Laboratory data

| compound | thermal conductivity [W/(m K)], lab-measured |
|---|---|
| Ta (293 to 373 K) | 54 |
| Si3N4 (ceramic, 373 K) | 11 |
| SiO2 (quartz, along c, 273 K) | 12 |
| Al (478 K) | 222 |
| KAlSi3O8 (powder, microcline, bulk mineral average, from water-saturated powder) | 2.4 |
| Fe (γ, 1273 K) | 30 |
| Bi2Se3 (n-type) | 2.7 |
| Mg (P63/mmc, hcp, 100 K) | 169 |
| Ru (polycrystal, 100 K) | 150 |